Measured properties

composition & method & activation energy of diffusion [eV] \\
\hline
V (for H) & experiment & 0.05 \\
GaAs (approximate value, for Mg) & experiment & 2.5 \\
Ti (β, for O, 1180 to 1303 K) & experiment & 1.5611 \\
CaCO3 (R-3c, calcite, diffusion normal to {10-14}, for Nd, 873 to 1123 K) & experiment & 1.5547 \\
V (bcc, small D concentration, for D) & experiment & 0.073 \\
Si (approximate average, moderate doping, for B, 1223 to 1473 K) & experiment & 3.69 \\
La1.85Sr0.15CuO4 (tetragonal, for O, along c, 873 to 1173 K) & experiment & 1.02 \\
Si (for In) & experiment & 3.83 \\
Si (intrinsic, neutral-vacancy term, for Al) & experiment & 3.41 \\
Ti (Im-3m, β, for N, 1173 to 1773 K) & experiment & 1.4657 \\
NaCl (for Cu, 623 to 923 K) & experiment & 1.43 \\
Si (read from graphs of D against T, for P) & experiment & 3.96 \\
Ni(OH)2 (powder, tritium tracer, lattice diffusion, for H, 323 to 447 K) & experiment & 1.0017 \\
Ge (interstitial diffusion, for Li) & experiment & 0.52 \\
Si (singly positive vacancy component, for Al) & experiment & 4.2 \\
Si (intrinsic diffusion, for In) & experiment & 3.5 \\
NaCl (vacancy-pair contribution only, for Cl) & experiment & 2.5 \\
Si (mean of several published measurements, for Ga) & experiment & 3.34 \\
Si (doubly-negative-vacancy component, scales with (n/ni)^2, for P) & experiment & 4.37 \\
KF (polycrystal, pressed powder, for K, 853 to 1113 K) & experiment & 1.78 \\
InSb (average D at low concentration, for Zn) & experiment & 0.7 \\
Si (singly negative defect term only, for P) & experiment & 4 \\
Cu (for Cu) & experiment & 2.05 \\
SiO2 (amorphous, film, combined fit to two data sets, for Ga, 1073 to 1523 K) & experiment & 1.77 \\